Values from experiment

Mo (4s, for Mo) by measurement -> core-level binding energy 62 eV
Pd(NH3)4Cl2 (3d5/2, for Pd) by measurement -> core-level binding energy 338.4 eV
CaCO3 (film, 1s, for C) by measurement -> core-level binding energy 290.6 eV
Zr (2s, for Zr) by measurement -> core-level binding energy 2532 eV
In2S3 (3d3/2, for In) by measurement -> core-level binding energy 452.4 eV
Bi (4f5/2, for Bi) by measurement -> core-level binding energy 161.9 eV
Rb (N1, for Rb) by measurement -> core-level binding energy 30 eV
Rh2O3 (3d5/2, for Rh) by measurement -> core-level binding energy 308.7 eV